[measured] MnAl (P4/mmm, L1_0, K1): magnetic anisotropy constant = 1.7 MJ/m³
[measured] NiFe2O4 (spinel, depends on cooling rate): magnetic anisotropy constant = -0.007 MJ/m³
[measured] Mn1.9Fe1.1O4 (90 K): magnetic anisotropy constant = -0.032 MJ/m³
[measured] Co (hcp, K1, uniaxial): magnetic anisotropy constant = 0.41 MJ/m³
[measured] CrO2 (P42/mnm, rutile, 298 K): magnetic anisotropy constant = 0.025 MJ/m³
[measured] FePt (P4/mmm, L1_0, K1, uniaxial, bulk alloy): magnetic anisotropy constant = 7 MJ/m³
[measured] Fe0.3Ni0.7 (K1, 473 K): magnetic anisotropy constant = 0.0002 MJ/m³
[measured] Fe (bcc, 298 K): magnetic anisotropy constant = 0.0481 MJ/m³